| Compound | $E_g$ (eV) |
|---|---|
| C (diamond) | 5.47 |
| B₄C | 2.09 |